Laboratory data

compound, source, Young's modulus [GPa]
"Pt0.826Rh0.174 (10% Rh, taken as weight percent)", measured, 195
"Cu0.919Ge0.081 (polycrystal, annealed drawn bar, 9.14 wt% Ge, approximate)", measured, 119
As0.05Se0.95 (amorphous), measured, 10.3
"U (polycrystal, alpha, 533 K)", measured, 165
"Nb2O5 (film, sputtered, 840 nm thick)", measured, 85
Ti (commercially pure), measured, 112
VC, measured, 422
"CrNbSiTiZrC5 (film, nominal equimolar metals)", measured, 360
"BN (ceramic, hexagonal, hot-pressed, perpendicular direction)", measured, 35
Y3Al5O12 (YAG), measured, 308
Zn (minimum over crystal directions), measured, 34.5
"Be (P63/mmc, hcp, 293 K)", measured, 300
"ZrB2 (ceramic, extrapolated to zero porosity, 298 K)", measured, 517
Ni (293 K), measured, 206
"SiC (hexagonal (α), 1473 K)", measured, 352
Ta, measured, 178
Gd2O3 (293 K), measured, 124
"Fe40Co40B20 (amorphous, 298 K)", measured, 174.2
"SiC (F-43m, film, 3C, epitaxial on Si(100), 50 nm peak indentation depth)", measured, 395
PbS (300 K), measured, 70.2
Si, measured, 165
Lu, measured, 68.6
"SiC (film, polycrystalline)", measured, 308
"Al (polycrystal, polycrystalline average)", measured, 71
Al (polycrystal), measured, 69.89
"TiO2 (film, 20 nm thick ALD film, from frequency shift and film density)", measured, 60
"MgAl2O4 (ceramic, spinel, hot-pressed transparent, 35 um grains)", measured, 258
"Si3N4 (ceramic, hot pressed, 1% porosity, 298 K)", measured, 300
"AlSb (polycrystal, 298 K)", measured, 83
"SiC (whisker, along its axis)", measured, 550
"Al2O3 (R-3c, ceramic, corundum, 99.9% purity)", measured, 380
"Si (Fd-3m, diamond, along [110])", measured, 157